When Cr2O3 (R-3c, corundum, for Cr) is measured, the effective paramagnetic moment is 3.86 μB.
Researchers measured HoAlO3 (powder, Curie-Weiss fit below 350 K, for Ho) and found that its effective paramagnetic moment is 10.57 μB.
Researchers measured Cs3Cr2Cl9 (for Cr) and found that its effective paramagnetic moment is 3.76 μB.
When XeMn2F10 (for Mn, 94 to 286 K) is measured, the effective paramagnetic moment is 4.15 μB.
Researchers measured GdPtSn (Fe2P type, for Gd) and found that its effective paramagnetic moment is 8.09 μB.
When GdB6 (for Gd) is measured, the effective paramagnetic moment is 7.67 μB.
When Cs2NaUCl6 (Curie-Weiss fit below 20 K, for U) is measured, the effective paramagnetic moment is 2.49 μB.
When CaRuO3 (GdFeO3 type, orthorhombic, for Ru, 90 to 300 K) is measured, the effective paramagnetic moment is 2.92 μB.
When UF5(XeF6) (for U) is measured, the effective paramagnetic moment is 1.57 μB.
Researchers measured K3Mn(CN)5OH (for Mn, 298 K) and found that its effective paramagnetic moment is 2.92 μB.
Researchers measured Os(NH3)5Br3 (for Os, 298 K) and found that its effective paramagnetic moment is 2.1 μB.
When DyPt2Al3 (Cmmm, YPt2Al3 type, for Dy) is measured, the effective paramagnetic moment is 10.67 μB.
When La0.9Sr1.1CoO4 (powder, K2NiF4 type, Curie-Weiss fit above 600 K, for Co) is measured, the effective paramagnetic moment is 4.17 μB.
Researchers measured YbIr2Zn20 (Curie-Weiss fit with constant term, for Yb, along [100]) and found that its effective paramagnetic moment is 4.54 μB.
Researchers measured Na2CrF4 (for Cr, 298 K) and found that its effective paramagnetic moment is 4.74 μB.
Researchers measured Ho3Co11B4 (mean per Co atom, rare-earth contribution separated, for Co) and found that its effective paramagnetic moment is 2.55 μB.
When HoB4 (for Ho) is measured, the effective paramagnetic moment is 10.8 μB.
When SmOFeAs (from Curie-Weiss contribution, approximate, for Fe) is measured, the effective paramagnetic moment is 1.4 μB.
When ErNi2P2 (for Er) is measured, the effective paramagnetic moment is 9.38 μB.
When LaMn6Al6 (for Mn) is measured, the effective paramagnetic moment is 2.6 μB.
Researchers measured PrCo4B (P6/mmm, CeCo4B type, for Co) and found that its effective paramagnetic moment is 2.19 μB.
Researchers measured CeAl3 (high-temperature Curie-Weiss fit, for Ce) and found that its effective paramagnetic moment is 2.63 μB.
When GdFe4P12 (Im-3, filled skutterudite, for Gd) is measured, the effective paramagnetic moment is 7.9 μB.
When Cr0.006Au0.994 (spin-glass alloy, clusters may enhance moment, for Cr) is measured, the effective paramagnetic moment is 3.5 μB.